Experiment gives Mg (in the basal plane, 10 K) a linear thermal expansion coefficient of 0.05 10⁻⁶/K. Experiment gives Si3N4 (hexagonal, along c, 373 to 473 K) a linear thermal expansion coefficient of 2.8 10⁻⁶/K. Experiment gives HfC (mean value) a linear thermal expansion coefficient of 7 10⁻⁶/K. Experiment gives Ca5(PO4)3F (P63/m, apatite, along c) a linear thermal expansion coefficient of 10 10⁻⁶/K. Experiments find that Al2O3 (ceramic, 99.5% alumina, 298 to 1273 K) has a linear thermal expansion coefficient of 7.8 10⁻⁶/K. Experiments find that Mg (close-packed hexagonal, 293 to 573 K) has a linear thermal expansion coefficient of 28 10⁻⁶/K. Experiment gives SiC (298 to 2273 K) a linear thermal expansion coefficient of 5.77 10⁻⁶/K. Experiments find that SrCrSn(PO4)3 (R-3, polycrystal, NZP type, bulk sample, 298 to 1073 K) has a linear thermal expansion coefficient of 11.59 10⁻⁶/K. Experiment gives TiO2 (P42/mnm, rutile, in the basal plane, 293 to 343 K) a linear thermal expansion coefficient of 7.6 10⁻⁶/K. Experiment gives ZrC (Fm-3m, B1, 293 K) a linear thermal expansion coefficient of 6 10⁻⁶/K. Experiment gives SiC (fibre) a linear thermal expansion coefficient of 4.3 10⁻⁶/K. Experiments find that Pb (273 to 373 K) has a linear thermal expansion coefficient of 28.7 10⁻⁶/K. Experiment gives C (P63/mmc, graphite, along c, 200 K) a linear thermal expansion coefficient of 22.6 10⁻⁶/K. Experiment gives Na2CaTh(Si8O20) (cubic, 873 K) a linear thermal expansion coefficient of 6.4 10⁻⁶/K. Experiment gives Cu (polycrystal, oxygen-free copper, 99.9%, 293 to 473 K) a linear thermal expansion coefficient of 17.3 10⁻⁶/K. Experiment gives BN (ceramic, hexagonal, hot-pressed, perpendicular to pressing direction, 573 K) a linear thermal expansion coefficient of 0.59 10⁻⁶/K.